Measured properties

| composition | thermal conductivity [W/(m K)], experimental |
|---|---|
| CaCO3 (R-3c, calcite, in the basal plane, 298 K) | 4.646 |
| CrN | 8.79 |
| WC (polycrystal, influenced by direct radiation transmission, 1273 K) | 45 |
| Al2O3 (400 K) | 26 |
| AgInSe2 (I-42d, chalcopyrite) | 1.93 |
| TiN (ceramic) | 21.7 |
| Cu (residual resistivity ratio 100, 160 K) | 415 |
| NaClO3 (298 K) | 1.1 |
| ZnO (ceramic, yellow, bulk density 5.28 g/cm3, 311 K) | 29.1 |
| Ag (773 K) | 391 |
| Ag (800 K) | 396 |
| ZrB2 (ceramic, pressureless sintered, density 5.60 g/cm3, 298 K) | 56.5 |
| U (unirradiated, 366 K) | 27.35 |
| Sn (β (tetragonal), 300 K) | 66 |
| Al2SiO5 (kyanite, along a, 310.9 K) | 17.31 |
| TiN (ceramic, 298 K) | 30 |
| ThO2 (nonporous, 373 K) | 10.26 |
| BN (polycrystal, hexagonal, pyrolytic (CVD), textured, along c, 573 K) | 1.66 |
| Sb (R-3m, α-As type) | 25.9 |
| Gd (along c, 200 K) | 11.2 |
| Cu (commercial purity, oxygen-bearing, 113 K) | 450 |
| ZrSiO4 (ceramic, zircon, corrected to zero porosity, 673 K) | 5.19 |
| PbSe (p-type, n(300 K) = 5.4e18 cm-3, 80 K) | 5.2 |
| U (100 K) | 23 |
| Bi2Te3 (polycrystal, total, arc-melted, cold-pressed nanostructured pellet, 365 K) | 1.2 |
| Bi2S2.52Se0.29Cl0.19 (polycrystal, orthorhombic, lattice part, textured, perpendicular to pressing direction, >90% dense, 298 K) | 0.5235 |
| CaF2 (Fm-3m, fluorite, 311 K) | 8.4 |
| Al (typical value, moderate temperatures) | 221.5 |
| B (600 K) | 11.2 |
| Al6Si2O13 (ceramic, mullite, density 2.8 g/cm3, 1400 K) | 3.3 |
| Ta4AlC3 (1300 K) | 26 |
| SiO2 (amorphous, fused quartz, 99.8% silica) | 1.38 |